{"formula": "MnF2 (P42/mnm, rutile, in the basal plane, 723 K)", "source": "measured", "linear thermal expansion coefficient [10⁻⁶/K]": 7.7}
{"formula": "ZrC (298 to 1073 K)", "source": "measured", "linear thermal expansion coefficient [10⁻⁶/K]": 6.7}
{"formula": "Al0.03Ga0.97As (300 K)", "source": "measured", "linear thermal expansion coefficient [10⁻⁶/K]": 6.6}
{"formula": "Ti (polycrystal, alpha, commercial purity, 99.5% Ti, 298 to 811 K)", "source": "measured", "linear thermal expansion coefficient [10⁻⁶/K]": 9.9}
{"formula": "Zn (film, electrodeposited, 293 to 373 K)", "source": "measured", "linear thermal expansion coefficient [10⁻⁶/K]": 22}
{"formula": "SiC (293 to 2273 K)", "source": "measured", "linear thermal expansion coefficient [10⁻⁶/K]": 5.9}
{"formula": "Ga2O3 (β, along [001], 298 K)", "source": "measured", "linear thermal expansion coefficient [10⁻⁶/K]": 5.9}
{"formula": "Ag (mean over range, 273 to 373 K)", "source": "measured", "linear thermal expansion coefficient [10⁻⁶/K]": 20}